Reported measurements

[experimental] Fe: resistivity = 10.8 μΩ cm
[experimental] TiC (ceramic, sample density 4.77 g/cm3, 19.3 wt% C, 623 K): resistivity = 72.9 μΩ cm
[experimental] Re (273 K): resistivity = 18 μΩ cm
[experimental] Ni0.78Cr0.22 (composition converted from weight percent): resistivity = 112.2 μΩ cm
[experimental] Al (298 K): resistivity = 2.71 μΩ cm
[experimental] Gd (electrical conductivity, 298 K): resistivity = 140 μΩ cm
[experimental] Cu (Fm-3m, fcc, 298 K): resistivity = 2 μΩ cm
[experimental] Cd (293 K): resistivity = 7 μΩ cm
[experimental] Pt0.892Rh0.108 (nominal 6 wt% Rh): resistivity = 17.5 μΩ cm
[experimental] Al (pure bulk, 300 K): resistivity = 2.733 μΩ cm
[experimental] Au (defect contribution subtracted, 298 K): resistivity = 2.2 μΩ cm
[experimental] V3N (293 K): resistivity = 123 μΩ cm
[experimental] Zn (hexagonal, 298 K): resistivity = 5.92 μΩ cm
[experimental] Ag0.597Pd0.403 (40 wt% Pd, 298 K): resistivity = 21.75 μΩ cm
[experimental] MgB2 (P6/mmm, AlB2 type, clean sample, 300 K): resistivity = 10 μΩ cm
[experimental] Y (P63/mmc, α, hcp, in the basal plane, 298 K): resistivity = 72 μΩ cm
[experimental] Ir (around room temperature): resistivity = 4.7 μΩ cm
[experimental] U3As4 (I-43d, Th3P4 type, along [100], 300 K): resistivity = 499 μΩ cm
[experimental] Re (273 K): resistivity = 19.8 μΩ cm
[experimental] Pt0.442Rh0.558 (alloy wire, 293 K): resistivity = 17.5 μΩ cm
[experimental] Ag0.010Pd0.990 (1 wt% Ag, 300 K): resistivity = 12.08 μΩ cm
[experimental] Pt0.678Rh0.322 (293 K): resistivity = 20 μΩ cm
[experimental] W (2673 K): resistivity = 81 μΩ cm
[experimental] Mo2C (printed as conductivity): resistivity = 70.9 μΩ cm
[experimental] Li0.234Cd0.766 (printed value is electrical conductivity, 423 K): resistivity = 14.1 μΩ cm
[experimental] Ir (fcc, 298 K): resistivity = 4.85 μΩ cm
[experimental] W (2200 K): resistivity = 63.48 μΩ cm
[experimental] Nd (residual resistivity subtracted, 295 K): resistivity = 59 μΩ cm
[experimental] Pb (wire, 293 K): resistivity = 22 μΩ cm
[experimental] Al (273 K): resistivity = 2.48 μΩ cm
[experimental] Zn (P63/mmc, polycrystal, hcp, 200 K): resistivity = 4 μΩ cm
[experimental] Nb (Im-3m, bcc, 2000 K): resistivity = 71.8 μΩ cm